| compound | Curie temperature [K], measured |
|---|---|
| Fe2O3 (maghemite (γ)) | 890 |
| Er0.9Pr0.1 (polycrystal) | 21 |
| NpC (Fm-3m, ferromagnetic to antiferromagnetic transition) | 200 |
| HoAl | 26 |
| Cd0.5Fe1.5SnS4 (Fd-3m, spinel) | 153 |
| (NH4)2CuCl4(H2O)2 | 0.72 |
| NdFe4.29Co5.71SiC0.5 (I41/amd, polycrystal, BaCd11 type) | 718 |
| MnSi (P213, film, B20, tensile-strained polycrystalline film on Si(100), with MnSi1.7 inclusions) | 43 |
| MnBi (P63/mmc, low-temperature phase, coincides with transformation to Mn1.08Bi) | 628 |
| SrRuO3 (Pnma, perovskite) | 160 |
| Lu2Co7 | 459 |
| Fe88B12 (crystalline alloy) | 878 |
| CrFe2Se4 | 320 |
| Ba2MgReO6 (Fm-3m, double perovskite) | 21 |
| EuLiH3 (Pm-3m, cubic perovskite) | 37 |
| CuCr2Se4 (spinel, approximate) | 440 |
| GdFe2 (amorphous, sputtered) | 500 |
| CrI3 (bulk, approximate) | 61 |
| MnAs (B8) | 318 |
| Y3Fe5O12 (garnet) | 545 |
| Sr2CrReO6 (double perovskite) | 620 |
| La(Fe0.81Si0.19)13 (Fm-3c, NaZn13 type) | 262 |
| Y6Fe23 (Fm-3m, powder, Th6Mn23 type) | 480 |
| GaFeO3 (Pna21, orthorhombic, Fe/Ga site disorder) | 225 |